TeO2 (paratellurite, constant stress (unclamped), in the basal plane) by measurement -> static permittivity 22.9
TiO2 (P42/mnm, rutile, average value) by measurement -> static permittivity 114
CdS (P63mc, wurtzite, one of two values listed) by measurement -> static permittivity 8.45
SrTiO3 (ceramic, at 2 GHz) by measurement -> static permittivity 255
Ba2Ti9O20 (ceramic, microwave substrate, nominal value) by measurement -> static permittivity 38
PbZr0.6Ti0.4O3 (film, at 1 kHz, oriented film, along [111]) by measurement -> static permittivity 1200
GaAs (low frequency (60 Hz or 1 kHz)) by measurement -> static permittivity 13.1
TiO2 (P42/mnm, ceramic, rutile, at 1 MHz, commercial ceramic, 298 K) by measurement -> static permittivity 85
AlN (film, at about 2 GHz, c-axis textured film, along c) by measurement -> static permittivity 10.17
ZnS (film, evaporated film, 298 K) by measurement -> static permittivity 8.2
BaTiO3 (ceramic, along poling axis, unclamped (constant stress)) by measurement -> static permittivity 1200
Cu2O (Pn-3m) by measurement -> static permittivity 7.5